Experimental results

compound, source, unit cell
"Ca3Al7(SiO4)3(PO4)4(OH)3(H2O)16.5 (P6/mmm, perhamite)", experimental, "a = 7.022 Å, c = 20.182 Å"
"Cu0.951Zn0.049 (Fm-3m, fcc)", experimental, a = 3.627 Å